The accepted value for the band gap of Tl₂SnS₃ is around 1.44 eV.

E_g(HgEuSnS₄) = 2.14 eV.